- Al2O3 (sapphire, typical value): Poisson's ratio (experimental) 0.29
- ZnS (polycrystal, CVD standard grade, mixed cubic and hexagonal): Poisson's ratio (experimental) 0.29
- Y1.82Th0.09O2.91 (ceramic, single-phase Y2O3 + 9 mol% ThO2, under 1% porosity, 1360 K): Poisson's ratio (experimental) 0.3
- Pb: Poisson's ratio (experimental) 0.42
- Cu (polycrystal, electrolytic tough pitch, cold worked, 298 K): Poisson's ratio (experimental) 0.33
- Ca50Mg20Cu30 (amorphous): Poisson's ratio (experimental) 0.31
- PbTe (Fm-3m, altaite): Poisson's ratio (experimental) 0.3
- Cu (approximate engineering value, 293 K): Poisson's ratio (experimental) 0.35
- Co (298 K): Poisson's ratio (experimental) 0.34
- U (polycrystal, alpha, as cast, 298 K): Poisson's ratio (experimental) 0.23
- Be (I-70A commercial grade): Poisson's ratio (experimental) 0.08
- Bi (polycrystal): Poisson's ratio (experimental) 0.33
- TiC: Poisson's ratio (experimental) 0.19
- Nd3Ga5O12 (Ia-3d, garnet, cubic, Hill average of single-crystal constants, 293 K): Poisson's ratio (experimental) 0.29
- SiO2 (amorphous, film, derived from measured sound velocities): Poisson's ratio (experimental) 0.16
- Pt (Fm-3m, fcc): Poisson's ratio (experimental) 0.39
- Ni (polycrystal, commercially pure nickel, grade Ni200, 773 K): Poisson's ratio (experimental) 0.28
- C (diamond, isotropic aggregate from single-crystal elastic data): Poisson's ratio (experimental) 0.07
- Cr (293 K): Poisson's ratio (experimental) 0.21
- Au (polycrystal, hard-drawn): Poisson's ratio (experimental) 0.42
- ZrO2 (ceramic, fully dense): Poisson's ratio (experimental) 0.23
- Zr41Ti14Cu12.5Ni10Be22.5 (amorphous): Poisson's ratio (experimental) 0.34
- Zn (polycrystal, textured rolled sheet, 2.27 mm thick, along transverse direction): Poisson's ratio (experimental) 0.23
- Ag (fcc, commercial purity): Poisson's ratio (experimental) 0.37
- PbF2 (Fm-3m, fluorite, from stiffness constants, along [100]): Poisson's ratio (experimental) 0.35
- HfC (approximate value, 298 K): Poisson's ratio (experimental) 0.17
- Al (298 K): Poisson's ratio (experimental) 0.34
- CaCO3 (calcite, isotropic polycrystalline average): Poisson's ratio (experimental) 0.32
- Ca (Fm-3m, α (Cu type, fcc), 348 K): Poisson's ratio (experimental) 0.31
- Au (298 K): Poisson's ratio (experimental) 0.4
- NaF: Poisson's ratio (experimental) 0.19
- W0.733Re0.267 (polycrystal, bcc): Poisson's ratio (experimental) 0.29